Experiments find that CuIn3Se5 (approximate value) has a band gap of 1.3 eV.

Experiments find that GeSe (orthorhombic distorted rocksalt) has a band gap of 1.1 eV.